Measured properties

[experimental] Sn (β, isothermal): pressure derivative of the bulk modulus = 2.7
[experimental] Fe (300 K): pressure derivative of the bulk modulus = 6
[experimental] NaF (villiaumite, isothermal): pressure derivative of the bulk modulus = 5.7
[experimental] Fe2N (Pbcn, ζ): pressure derivative of the bulk modulus = 5.2
[experimental] C (diamond): pressure derivative of the bulk modulus = 3.8
[experimental] KI (NaCl structure, from pressure derivatives of single-crystal elastic constants): pressure derivative of the bulk modulus = 5.5
[experimental] NaBr: pressure derivative of the bulk modulus = 5.4
[experimental] Al2O3 (α): pressure derivative of the bulk modulus = 4.3
[experimental] SiO2 (quartz): pressure derivative of the bulk modulus = 6.2
[experimental] Na (298 K): pressure derivative of the bulk modulus = 3.8
[experimental] MgSiO3 (Pbca, polycrystal, ortho-enstatite, adiabatic, from velocities at 20-40 kbar, 298 K): pressure derivative of the bulk modulus = 11
[experimental] CaTe: pressure derivative of the bulk modulus = 4.3